[experimental] Pd2As (P2/m, at 580 nm, palladoarsenide, R2, polished section): reflectance = 56 %
[experimental] Ag3AsS3 (R3c, at 400 nm, proustite, R1, lower of two polarisations): reflectance = 37 %
[experimental] Al (film, at 600 nm, freshly evaporated mirror coating, 293 K): reflectance = 91 %
[experimental] Ta (at 193 nm): reflectance = 50 %
[experimental] Pt (at 2000 nm, electrolytic, polished): reflectance = 81 %
[experimental] Bi2Te2S (R-3m, at 580 nm, tetradymite, R2, higher of the two polarised reflectances): reflectance = 57 %
[experimental] Ag3Mn2Pb4Sb7As4S24 (P21/c, at 548.3 nm, oyonite, Rmax of bireflectant section): reflectance = 39 %
[experimental] Ag3CuS2 (I41/amd, at 400 nm, jalpaite, R2, higher of two polarised values): reflectance = 36 %
[experimental] Ni (visible light): reflectance = 62 %
[experimental] Cu (at 10600 nm, listed for 9-11 um band): reflectance = 98 %
[experimental] Rh (polycrystal, at 302 nm, fcc, polished): reflectance = 67 %
[experimental] MnO (at 550 nm, manganosite): reflectance = 14 %
[experimental] Cr (at 350 nm, polished metal): reflectance = 41 %
[experimental] Cu9S5 (digenite, visible light): reflectance = 22 %
[experimental] TlCl (at 63000 nm, residual-ray band): reflectance = 38 %
[experimental] TlAsS2 (P21/c, at 580 nm, lorandite, R1, minimum of anisotropic pair): reflectance = 26 %
[experimental] FeAs2 (at 700 nm, löllingite, maximum): reflectance = 53 %
[experimental] NiSb (breithauptite, white light (3050 K source), relative to pyrite 54.5%, mean over orientations, 298 K): reflectance = 50 %
[experimental] MnO2 (P42/mnm, at 400 nm, pyrolusite, unpolarised light, mean over natural mineral samples): reflectance = 29 %